Measured properties

compound, source, density [g/cm³]
Pb5Bi12Se23 (monoclinic), experimental, 7.8
Sn (tetragonal), experimental, 7.2
"Hf5Ga1.51Sb1.49 (tetragonal, X-ray density)", experimental, 12
"NaAlSi2O6(H2O) (analcite, cubic)", experimental, 2.3
Ge8Sb2Te11 (amorphous), experimental, 5.5
"CoAs3 (Im-3, skutterudite, 298 K)", experimental, 6.8
Te (273 K), experimental, 6.1
PbTe (1161 K), experimental, 7.7
"Cu26V2Sn6S32 (polycrystal, cubic, calculated from X-ray cell)", experimental, 4.6
"Ti (β, bcc, 1158 K)", experimental, 4.4
"Cu2ZnSnS4 (I-4, powder, kesterite, X-ray density)", experimental, 4.5
Li2SO4 (given as specific gravity), experimental, 2.2